Values from experiment

GeSe0.75Te0.25 (hexagonal, long-c polytype) | experimental | unit cell a = 3.82 Å, c = 46.87 Å
K2Pt(CN)4Br0.3(H2O)3 (P4mm) | experimental | unit cell a = 9.91 Å, c = 5.78 Å
MnTe0.73Se0.27 (P63/mmc, NiAs type) | experimental | unit cell a = 4.07 Å, c = 6.64 Å
Bi2S3 (bismuthinite) | experimental | unit cell a = 11.27 Å, b = 3.97 Å, c = 11.13 Å